The band gap is 0 eV for LiC12 and 2.0 eV for BC2N.